Reported measurements

Al2O3 (ceramic, 1366 K) by measurement -> thermal conductivity 3.81 W/(m K)
Au (1273 K) by measurement -> thermal conductivity 254 W/(m K)
Be2C (ceramic, 2-12 wt% impurities or additions, over 90% dense, 298 K) by measurement -> thermal conductivity 42.56 W/(m K)
Mg (273 to 373 K) by measurement -> thermal conductivity 157 W/(m K)
Bi2Se3 (n-type) by measurement -> thermal conductivity 2.7 W/(m K)
Pt0.442Rh0.558 (373 K) by measurement -> thermal conductivity 51 W/(m K)
Mo2B5 (approximate value, 293 K) by measurement -> thermal conductivity 50.2 W/(m K)
ZrB2 (in the basal plane, 298 K) by measurement -> thermal conductivity 140 W/(m K)
Cu2SiS3 (high-temperature, 300 K) by measurement -> thermal conductivity 2.3 W/(m K)
Ag (high purity, 293 K) by measurement -> thermal conductivity 420 W/(m K)
TiNbAlC (211 MAX phase, 298 K) by measurement -> thermal conductivity 16.6 W/(m K)
Al2O3 (R-3c, sapphire, along 60° to c, 673 K) by measurement -> thermal conductivity 12.56 W/(m K)
ZrC (ceramic, 5% porosity, 600 K) by measurement -> thermal conductivity 20 W/(m K)
TiFe0.15Co0.85Sb (half-Heusler, p-type, 850 K) by measurement -> thermal conductivity 4.4 W/(m K)
Si0.75Ge0.25 (amorphous, film) by measurement -> thermal conductivity 0.76 W/(m K)
Al6Si2O13 (ceramic, mullite, corrected to zero porosity, 873 K) by measurement -> thermal conductivity 4.312 W/(m K)
Si by measurement -> thermal conductivity 154 W/(m K)
H2O (ice, 273 K) by measurement -> thermal conductivity 2.1 W/(m K)
(La0.2Ce0.2Nd0.2Sm0.2Eu0.2)2Zr2O7 (ceramic, 298 K) by measurement -> thermal conductivity 0.76 W/(m K)
CeS (cubic, 293 K) by measurement -> thermal conductivity 21 W/(m K)
Mn2B by measurement -> thermal conductivity 6.57 W/(m K)
Bi (in the basal plane, 194 K) by measurement -> thermal conductivity 13 W/(m K)
Ti (173 K) by measurement -> thermal conductivity 26 W/(m K)
Al2O3 (ceramic, 99% pure sintered alumina) by measurement -> thermal conductivity 29.3 W/(m K)